Reported measurements

FeF3 (298 K) by measurement -> formation enthalpy -1045 kJ/mol
Co(OH)2 (trigonal) by measurement -> formation enthalpy -541 kJ/mol
InBr (orthorhombic) by measurement -> formation enthalpy -176 kJ/mol
(NH4)2S2O8 (P21/c, 298 K) by measurement -> formation enthalpy -1643 kJ/mol
Ti2O3 by measurement -> formation enthalpy -1518 kJ/mol
BiCl3 by measurement -> formation enthalpy -377 kJ/mol
Na2B4O7(H2O)10 (C2/c, borax, 298 K) by measurement -> formation enthalpy -6262 kJ/mol
Ca6Al2(SO4)3(OH)12(H2O)3 (298 K) by measurement -> formation enthalpy -10644 kJ/mol
HBO2 (298 K) by measurement -> formation enthalpy -804.6 kJ/mol
KF (cubic, 298 K) by measurement -> formation enthalpy -566.1 kJ/mol
Ga2Se3 (α, 298 K) by measurement -> formation enthalpy -408.8 kJ/mol
AgI by measurement -> formation enthalpy -61.87 kJ/mol